Experimental results

- DyFe3(BO3)4 (P3_121): Néel temperature (measured) 39 K